Values from experiment

- UNi2Ge2: Néel temperature (measured) 74 K
- MnSb2O6 (metastable trigonal P31m, approximate, at 0.1 T): Néel temperature (measured) 8.5 K
- Gd2(SO4)3(H2O)8: Néel temperature (measured) 0.182 K
- BaMnF4: Néel temperature (measured) 27 K
- Cd2Os2O7 (pyrochlore, magnetic ordering coincident with metal-insulator transition): Néel temperature (measured) 227 K
- GdCu2 (polycrystal): Néel temperature (measured) 40 K
- NdP (Fm-3m, NaCl type): Néel temperature (measured) 11 K
- UOTe (P4/nmm): Néel temperature (measured) 157 K